Reported measurements

In the laboratory, Na (Im-3m, bcc, for Na) shows an activation energy of diffusion of 10.5 kcal/mol. In the laboratory, Ni (for Ni, 1143 to 1677 K) shows an activation energy of diffusion of 67.2 kcal/mol. In the laboratory, U (Im-3m, γ, for Fe, 1053 to 1353 K) shows an activation energy of diffusion of 12 kcal/mol. According to lab measurements, Fe (Im-3m, α, ferromagnetic range, for Fe, 973 to 1023 K) has an activation energy of diffusion of 60 kcal/mol. In the laboratory, V (intrinsic diffusion coefficient, for Nb, 1677 to 2023 K) shows an activation energy of diffusion of 65.7 kcal/mol. According to lab measurements, Cu (for Zn) has an activation energy of diffusion of 47.5 kcal/mol. In the laboratory, Fe (polycrystal, γ, for C, 1173 to 1333 K) shows an activation energy of diffusion of 32.4 kcal/mol. In the laboratory, Au (polycrystal, for Au, 977 to 1321 K) shows an activation energy of diffusion of 41.7 kcal/mol. In the laboratory, Ti (polycrystal, β, lower-energy term of two, for Ni, 1198 to 1873 K) shows an activation energy of diffusion of 29.6 kcal/mol. According to lab measurements, Zr (Im-3m, β, bcc, for Zr) has an activation energy of diffusion of 27 kcal/mol. In the laboratory, Fe (Im-3m, polycrystal, α, for Ag, 1021 to 1161 K) shows an activation energy of diffusion of 69 kcal/mol. In the laboratory, TiO2 (P42/mnm, rutile, for Li, along c) shows an activation energy of diffusion of 7.6 kcal/mol. In the laboratory, Fe (alloys with 0 to 4.7 at% Si, for Si, 1173 to 1723 K) shows an activation energy of diffusion of 52.5 kcal/mol. According to lab measurements, Ni (for H, 703 to 1123 K) has an activation energy of diffusion of 10.3 kcal/mol. According to lab measurements, Fe0.9896Mn0.0104 (polycrystal, for Mn, 983 to 1573 K) has an activation energy of diffusion of 59.6 kcal/mol. According to lab measurements, Pd0.553Au0.447 (foil prehistory unknown, for H) has an activation energy of diffusion of 7.3 kcal/mol.